Measured properties

## Cu3Nb2O8
Experimental results
spontaneous polarisation: 0.0018 μC/cm²

## PbZr0.5Ti0.5O3 (film, on platinum, annealed at 700 C)
Experimental results
spontaneous polarisation: 36 μC/cm²

## (NH4)2SO4 (maximum value, below Curie point)
Experimental results
spontaneous polarisation: 0.47 μC/cm²

## Bi4Ti3O12 (monoclinic, component along principal axis 1, along a, 298 K)
Experimental results
spontaneous polarisation: 50 μC/cm²

## Sr4KLiNb10O30 (tetragonal, along c, 298 K)
Experimental results
spontaneous polarisation: 28 μC/cm²

## Pb(Fe0.6667W0.3333)O3 (perovskite)
Experimental results
spontaneous polarisation: 14 μC/cm²

## BaTiO3 (tetragonal (C4v), along c)
Experimental results
spontaneous polarisation: 26 μC/cm²

## NaNO2 (room-temperature or maximum value)
Experimental results
spontaneous polarisation: 11 μC/cm²